Experimental results

formula, source, Curie temperature [K]
"MnFeF5(H2O)2 (inverse weberite, ferrimagnetic ordering, printed as TN)", experimental, 39.5
K5V3F14, experimental, 18
ErNiBC (approximate), experimental, 4.7
"Fe0.50Ni0.50 (Fm-3m, γ (fcc), composition approximate)", experimental, 770